Measured properties

- HfMnMo3O12 (monoclinic, 298 K): unit cell (lab-measured) a = 16.278 Å, c = 18.97 Å
- TlGaSn2Se6 (trigonal): unit cell (lab-measured) a = 10.329 Å, c = 9.434 Å
- NaMg(SO4)(OH)(H2O)2 (uklonskovite): unit cell (lab-measured) a = 13.15 Å, b = 7.19 Å, c = 5.72 Å
- CaCO3 (R-3c, calcite, average of 12 structures): unit cell (lab-measured) a = 4.989 Å, c = 17.066 Å